Measured properties

Ti (annealed) by measurement -> Young's modulus 117 GPa
Au (cast) by measurement -> Young's modulus 74.14 GPa
Cu (polycrystal, minimum over directions in textured polycrystal, 298 K) by measurement -> Young's modulus 106 GPa
Tl (α (hexagonal)) by measurement -> Young's modulus 8.1 GPa
Yb (Fm-3m, fcc, 298 K) by measurement -> Young's modulus 23.9 GPa
Ti (polycrystal) by measurement -> Young's modulus 103.4 GPa
BeO (ceramic, 99.5% pure substrate, density 2.88 g/cm3) by measurement -> Young's modulus 325 GPa
TiB2 (P6/mmm, C32) by measurement -> Young's modulus 574 GPa
Al (120 K) by measurement -> Young's modulus 76.5 GPa
SiO2 (amorphous, quartz glass) by measurement -> Young's modulus 69 GPa
Fe (α, along [100]) by measurement -> Young's modulus 125 GPa
Cu (whisker) by measurement -> Young's modulus 126 GPa
Zn (polycrystal, rolled) by measurement -> Young's modulus 82.38 GPa
Al2O3 (ceramic, sintered alumina, rods about 1.5 mm diameter, 1773 K) by measurement -> Young's modulus 147 GPa
SiC (ceramic, sintered, dense) by measurement -> Young's modulus 350 GPa
H2O (P63/mmc, ice Ih, isothermal, 268 K) by measurement -> Young's modulus 9.5 GPa
La0.5Sr0.5Co0.5Fe0.5O3 (ceramic, oxygen content 3-δ) by measurement -> Young's modulus 131 GPa
MoS2 (suspended flake eight layers (8 nm) thick, in the basal plane) by measurement -> Young's modulus 350 GPa
Al (fcc, minimum over crystal directions) by measurement -> Young's modulus 63.7 GPa
MoS2 (monolayer, exfoliated monolayer, from 2D modulus, in the basal plane) by measurement -> Young's modulus 270 GPa
BN (ceramic, 0 to 5% porosity, 294 K) by measurement -> Young's modulus 82.7 GPa
Li0.12Na0.88Ta0.05Nb0.95O3 (ceramic, conventional ceramic) by measurement -> Young's modulus 112.9 GPa
CrN (298 K) by measurement -> Young's modulus 400 GPa
Fe (Im-3m, polycrystal, α, bcc, 298 K) by measurement -> Young's modulus 208 GPa
Mo (wire, tensile modulus) by measurement -> Young's modulus 360 GPa
Ti (polycrystal, hexagonal) by measurement -> Young's modulus 112 GPa
Pr by measurement -> Young's modulus 35.21 GPa
MgAl2O4 (ceramic, spinel, ceramic body, 298 K) by measurement -> Young's modulus 234 GPa
SiO2 (amorphous, fused quartz) by measurement -> Young's modulus 70 GPa
Cu (fcc, derived from single-crystal elastic constants, along [110]) by measurement -> Young's modulus 130.3 GPa
C (diamond) by measurement -> Young's modulus 1050 GPa
Mo (300 K) by measurement -> Young's modulus 319 GPa